| compound | Debye temperature [K], lab-measured |
|---|---|
| SrPt2Sb2 (polycrystal, arc-melted; structure differs from tetragonal CaBe2Ge2 type, calorimetric) | 183 |